Measured properties

[measured] HfC: Young's modulus = 424 GPa
[measured] Th (Fm-3m, fcc): Young's modulus = 78.45 GPa
[measured] ThO2 (ceramic, pore-free): Young's modulus = 261 GPa
[measured] Cu (polycrystal, coarse-grained bulk): Young's modulus = 128 GPa
[measured] Co (in tension): Young's modulus = 210 GPa
[measured] Ag (whisker, along its axis): Young's modulus = 117 GPa
[measured] Mg87.5Ca5Ni7.5 (amorphous, melt-spun metallic glass): Young's modulus = 47 GPa
[measured] Fe (α (bcc), along [111]): Young's modulus = 290 GPa
[measured] Cr (polycrystal, 293 K): Young's modulus = 279.3 GPa
[measured] TiZrHfNbTa (polycrystal, as-cast, arc-melted): Young's modulus = 103 GPa
[measured] Ca: Young's modulus = 20.59 GPa
[measured] SiO2 (quartz, 298 K): Young's modulus = 94 GPa
[measured] Cu (polycrystal, coarse-grained, fully dense): Young's modulus = 128 GPa
[measured] Al2Si2O5(OH)4 (kaolinite): Young's modulus = 51.97 GPa
[measured] Cu: Young's modulus = 126.2 GPa
[measured] SiO2 (amorphous, adiabatic, from measured elastic constants): Young's modulus = 72.45 GPa